Experimental results

[measured] BaFe12O19 (P63/mmc, film, M-type hexaferrite (magnetoplumbite), DC diode sputtered film): saturation magnetisation = 0.503 T